Laboratory data

- TaS2 (298.15 K): heat capacity (experimental) 69.9 J/(mol K)
- TaC0.96 (disordered state, 298.16 K): heat capacity (experimental) 36.56 J/(mol K)
- Ni (273 K): heat capacity (experimental) 27.5 J/(mol K)
- Mg (approximate): heat capacity (experimental) 24.3 J/(mol K)
- PuH3: heat capacity (experimental) 43.2 J/(mol K)
- Al6Si2O13 (mullite): heat capacity (experimental) 360 J/(mol K)
- Sn (β): heat capacity (experimental) 26.1 J/(mol K)
- LiNbO3: heat capacity (experimental) 93 J/(mol K)